Experiments find that ZnS (direct, 0 K) has a band gap of 3.91 eV. Experiment gives In0.14Ga0.86N (film, pseudomorphic (strained) on GaN, from dielectric-function model fit, spectroscopic ellipsometry, 298 K) a band gap of 2.95 eV. Experiments find that HgS (cinnabar (trigonal), direct) has a band gap of 2.1 eV. Experiment gives SnTe (direct, at L point, 0 K) a band gap of 0.3 eV.